## Fe3C (cementite)
Measured results
Poisson's ratio: 0.361

## Fe (297 K)
Measured results
Poisson's ratio: 0.2945

## Ag (fully annealed bulk, 300 K)
Measured results
Poisson's ratio: 0.369

## Mo (polycrystal, wrought, value given for metal and its alloys, 298 K)
Measured results
Poisson's ratio: 0.32

## Si3N4 (ceramic, hot-pressed, 273 to 1073 K)
Measured results
Poisson's ratio: 0.26

## W (Im-3m, bcc, -S12/S11 from single-crystal compliances, along [100])
Measured results
Poisson's ratio: 0.28

## EuB6 (single-crystal value, equals c12/(c11+c12), along [100], 200 K)
Measured results
Poisson's ratio: 0.092

## Sm0.58Y0.42S (Fm-3m, polycrystal, NaCl type)
Measured results
Poisson's ratio: -0.093

## Si3N4 (ceramic, hot isostatically pressed, dense)
Measured results
Poisson's ratio: 0.26

## SiC (ceramic, sintered, 1073 K)
Measured results
Poisson's ratio: 0.165

## Ti4AlN3
Measured results
Poisson's ratio: 0.22

## Al2O3 (approximate, ceramic)
Measured results
Poisson's ratio: 0.26

## Os
Measured results
Poisson's ratio: 0.253

## BAs (cubic)
Measured results
Poisson's ratio: 0.22

## Si3N4 (ceramic, hot isostatically pressed)
Measured results
Poisson's ratio: 0.303

## Mg (P63/mmc, A3, 298 K)
Measured results
Poisson's ratio: 0.291